{"formula": "CrN (carlsbergite, 298 K)", "source": "measured", "standard entropy [J/(mol K)]": 38}
{"formula": "ReCl3 (298 K)", "source": "measured", "standard entropy [J/(mol K)]": 124}
{"formula": "SiO2 (amorphous, glass, 298 K)", "source": "measured", "standard entropy [J/(mol K)]": 47}
{"formula": "Na2Ca3Si6O16 (298 K)", "source": "measured", "standard entropy [J/(mol K)]": 462}
{"formula": "CaSiO3 (α, pseudowollastonite, 298 K)", "source": "measured", "standard entropy [J/(mol K)]": 87}
{"formula": "AgP3 (298 K)", "source": "measured", "standard entropy [J/(mol K)]": 106}
{"formula": "UO3 (orthorhombic)", "source": "measured", "standard entropy [J/(mol K)]": 99}
{"formula": "ZnTe (cubic)", "source": "measured", "standard entropy [J/(mol K)]": 83}
{"formula": "Ag3Sb (dyscrasite, 298 K)", "source": "measured", "standard entropy [J/(mol K)]": 167}
{"formula": "CdO (rock-salt, 298 K)", "source": "measured", "standard entropy [J/(mol K)]": 55}
{"formula": "UO2 (298 K)", "source": "measured", "standard entropy [J/(mol K)]": 78}
{"formula": "InN (298 K)", "source": "measured", "standard entropy [J/(mol K)]": 44}